| composition | density [g/cm³], lab-measured |
|---|---|
| PrN | 7.465 |
| KNaCaY2Si6O12(OH)10(H2O)4 (ashcroftine) | 2.61 |
| LaCrS3 (triclinic) | 4.24 |
| Lu2S3 (Ce-doped) | 6.2 |
| HgGa2Se4 (I-4, defect chalcopyrite) | 6.18 |
| Mn(ReO4)2(H2O)2 | 4.32 |
| La3Ta0.5Ga5.3Al0.2O14 (langasite type, 298 K) | 6.07 |
| Cu4.7Ag3.3GeS6 (putzite, cubic, X-ray density) | 5.788 |
| Cu3Al4(PO4)3(OH)9(H2O)4 (zapatalite, tetragonal) | 3.017 |
| BaS3 | 3.94 |
| Au0.528Ag0.107Cu0.365 | 15.2 |
| Pu (Fm-3m, delta, fcc, high-temperature phase, not at room temperature) | 15.92 |
| WC (initial density of shock-wave samples) | 15.66 |
| Ca3Al2Ge3O12 (Ia-3d, powder, garnet) | 4.37 |
| GeO2 (quartz type) | 4.28 |
| K6Eu4(SO4)9(H2O)8 (C2/c, monoclinic, 298 K) | 3.2 |
| RbCl (300 K) | 2.797 |
| Ca2Mn(AsO4)2(H2O)2 (brandtite) | 3.67 |
| Ce2(SO4)3 (288 to 298 K) | 3.91 |
| TiO2 (rutile, specific gravity) | 4.26 |
| GaAs (298 K) | 5.318 |
| Np (orthorhombic (α), 293 K) | 20.25 |
| Zn(BrO3)2(H2O)6 (cubic) | 2.57 |
| Na2MoO4 | 3.5 |
| Ba8Sb6S17 (P2/c, directly measured density) | 4.45 |
| ZrN (cubic, 293 K) | 7.32 |
| Li3Fe(MoO4)3 (Pnma, X-ray density) | 3.94 |
| Sn (white tin (bct)) | 7.3 |
| BaMg2Fe16O27 (P63/mmc, W-type) | 5.12 |
| NaO2 | 2.21 |
| NaHSO4(H2O) (Cc, matteuccite) | 2.103 |
| SiO2 (quartz (class 32)) | 2.65 |